WC (hexagonal, incongruent, melts with decomposition) | experimental | melting point 2940 °C
Mo (cubic) | experimental | melting point 2623 °C
NaCl | experimental | melting point 795 °C
Mo | experimental | melting point 2605 °C
Na2ZrCl6 | experimental | melting point 646 °C
TaC (Fm-3m, NaCl type) | experimental | melting point 3740 °C
ZnIn2Te4 (defect chalcopyrite) | experimental | melting point 802 °C
LiNO3(H2O)3 (congruent, trihydrate) | experimental | melting point 29.88 °C
Rh | experimental | melting point 1940 °C
NiSi | experimental | melting point 1000 °C
H2Se | experimental | melting point -64 °C
Cs3UF7 (congruent) | experimental | melting point 970 °C